Measured properties

By experiment, one obtains for Tl2Sn2S3 (monoclinic) a density of 6.55 g/cm³.

Measurements on Ho (given as specific gravity, 293 K) yield a density of 8.795 g/cm³.

By experiment, one obtains for CsTbGeS4 (orthorhombic, calculated from X-ray cell) a density of 4.282 g/cm³.

By experiment, one obtains for ZrI4 a density of 4.793 g/cm³.

Measurements on Dy yield a density of 8.45 g/cm³.

By experiment, one obtains for Au (initial density of shock-wave samples) a density of 19.263 g/cm³.

By experiment, one obtains for KAlSi3O8 (microcline, green natural variety) a density of 2.56 g/cm³.

By experiment, one obtains for CaGaN (tetragonal) a density of 4.29 g/cm³.

Measurements on NiS (powder, γ, 303 K) yield a density of 5.34 g/cm³.

By experiment, one obtains for CO2 (cubic, 194 K) a density of 1.56 g/cm³.

By experiment, one obtains for SiO2 (high quartz, 873 K) a density of 2.518 g/cm³.

By experiment, one obtains for YCo5 (P6/mmm, CaCu5 type) a density of 7.58 g/cm³.

Measurements on Ni (commercial purity, 99.0% min) yield a density of 8.8 g/cm³.

Measurements on Fe3ZnMn(PO4)3(OH)2(H2O)9 (Pbcm, schoonerite, calculated from X-ray cell) yield a density of 2.79 g/cm³.

Measurements on Cs yield a density of 1.9 g/cm³.

By experiment, one obtains for Fe2SiO4 (Pnma, fayalite (olivine)) a density of 4.39 g/cm³.

By experiment, one obtains for TiH2 a density of 3.8 g/cm³.

Measurements on NaF (villiaumite, cubic) yield a density of 2.79 g/cm³.

Measurements on TmAl3 yield a density of 5.598 g/cm³.

By experiment, one obtains for TeO2 (tetragonal) a density of 6 g/cm³.

Measurements on Y3Al5O12 (Ia-3d, doped with about 1 at.% Nd) yield a density of 4.55 g/cm³.

By experiment, one obtains for Zr (initial density of shock specimen) a density of 6.49 g/cm³.

By experiment, one obtains for Sr3TaGa3Si2O14 (langasite type, 298 K) a density of 5.12 g/cm³.

Measurements on N2O5 (solid, 288 K) yield a density of 2.05 g/cm³.